composition, source, density [g/cm³]
"Fe9(PO4)O8 (Cmmm, orthorhombic)", experimental, 5.14
"Ti (α (hcp), 293 K)", experimental, 4.54
K2Co(SeO4)2(H2O)6 (monoclinic), experimental, 2.51
"Ce (P63/mmc, dhcp, 298 K)", experimental, 6.678
Ta3B2, experimental, 15
"Al2O3 (R-3c, corundum, 298 K)", experimental, 3.982
"B (specific gravity 60/60 F, 289 K)", experimental, 2.32
Pt, experimental, 21.2
Pu2O3, experimental, 11.47
"SiO2 (C2/c, coesite, specific gravity, synthetic material)", experimental, 2.93
"TiC0.96N0.02 (Fm-3m, polycrystal, NaCl type)", experimental, 4.881
"Ag1.55Cu0.45S (I, cubic, 573 K)", experimental, 6.634